Values from experiment

Experiments find that MnSiO3 (rhodonite, natural gem crystal, least principal value) has a refractive index of 1.7.
Experiments find that MgF2 (visible light, approximate average value) has a refractive index of 1.4.
Experiment gives Ca4Si2O7F2 (at 589 nm, cuspidine, single listed index) a refractive index of 1.6.
Experiments find that ZrO2 (at 361.051 nm, cubic, yttria-stabilised cubic zirconia, 298 K) has a refractive index of 2.3.
Experiments find that NaTh(NO3)5(H2O)8.5 (at 589 nm, greatest principal value) has a refractive index of 1.6.
Experiments find that ZnO (film, at 500 nm) has a refractive index of 2.
Experiment gives Ca3Cr2Si3O12 (at 589 nm, uvarovite) a refractive index of 1.9.
Experiment gives Al2O3 (R-3c, at 589 nm, corundum, single value for birefringent crystal) a refractive index of 1.8.
Experiments find that SrTiO3 (at 1000 nm) has a refractive index of 2.3.
Experiment gives Al2O3 (R-3c, at 694.3 nm, corundum, ruby, 0.05 wt% Cr2O3, in the basal plane, 298 K) a refractive index of 1.8.
Experiments find that KAlSiO4 (at 589 nm, synthetic, orthorhombic, middle principal value) has a refractive index of 1.5.
Experiments find that GaAs (at 3500 nm) has a refractive index of 3.3.
Experiments find that SiO2 (amorphous, at 355 nm) has a refractive index of 1.5.
Experiment gives PuO2 (at 589 nm, cubic) a refractive index of 2.4.
Experiments find that BaFCl (tetragonal, Eu-doped phosphor) has a refractive index of 1.7.
Experiment gives K3Cu3FeO2(SO4)4 (at 589 nm, greatest principal value) a refractive index of 1.7.
Experiment gives MnSiO3 (P-1, at 589 nm, rhodonite, natural mineral, some Ca substituting for Mn, least principal value) a refractive index of 1.7.
Experiments find that K2CO3 (at 589 nm, monoclinic, greatest principal value) has a refractive index of 1.5.
Experiment gives SiO2 (at 589 nm, tridymite, middle principal value) a refractive index of 1.5.
Experiment gives Cu2Mg2(PO4)2(OH)2(H2O)5 (C2/c, at 589 nm, nissonite, least principal value) a refractive index of 1.6.
Experiment gives KH2PO4 (at 530 nm, along c, 293 K) a refractive index of 1.5.
Experiment gives KH2PO4 (n0, in the basal plane) a refractive index of 1.5.
Experiments find that Zn3(AsO4)2(H2O)8 (C2/m, at 589 nm, koettigite, least principal value) has a refractive index of 1.6.
Experiment gives K2MoOS3(KCl) (at 1320 nm, along b, 298 K) a refractive index of 1.8.